Reported measurements

[measured] Ta5Si3 (298.15 K): heat capacity = 181.34 J/(mol K)
[measured] SiO2 (P42/mnm, stishovite, 298 K): heat capacity = 43 J/(mol K)